Experiments find that Li0.262Cd0.738 (printed value is electrical conductivity, 573 K) has a resistivity of 20.4 μΩ cm.

Experiment gives TiC (Fm-3m, NaCl type, 298 K) a resistivity of 105 μΩ cm.

Experiment gives Gd (at normal temperature, along c) a resistivity of 122 μΩ cm.

Experiments find that C12SbF5 (conductivity, in the basal plane, 298 K) has a resistivity of 4.76 μΩ cm.

Experiment gives Cd (293 K) a resistivity of 6.6 μΩ cm.

Experiment gives Ni0.77Fe0.23 (Permalloy, nominal 78 Ni/22 Fe by weight) a resistivity of 16 μΩ cm.

Experiments find that Ni (99% pure, 298 K) has a resistivity of 8.5 μΩ cm.

Experiment gives TaC0.65 (γ) a resistivity of 114 μΩ cm.